Values from experiment

[measured] AgGaTe2 (I-42d, chalcopyrite): melting point = 950 K
[measured] CaI2: melting point = 1052 K
[measured] Th (β cubic): melting point = 2023 K
[measured] LaF3: melting point = 1763 K
[measured] Ca2P2O7 (monoclinic): melting point = 1631 K
[measured] TaC: melting point = 4175 K
[measured] RbNbCl6: melting point = 667 K
[measured] SrFCl (P4/nmm, PbFCl type): melting point = 1235 K
[measured] ZnTl(PO3)3 (incongruent): melting point = 842 K
[measured] ZnSb: melting point = 822 K
[measured] ZnSiAs2 (approximate): melting point = 1350 K
[measured] LiAlCl4: melting point = 421 K